Values from experiment

AlAs by measurement -> smallest direct gap 3.13 eV
AlAs (F-43m, zincblende, low temperature) by measurement -> smallest direct gap 3.1 eV
Ga2O3 (β, E parallel to c, Mg-doped, (010) crystal, polarized transmittance, along c, 298 K) by measurement -> smallest direct gap 4.48 eV
SnS (film, orthorhombic, chemical bath deposited) by measurement -> smallest direct gap 1.17 eV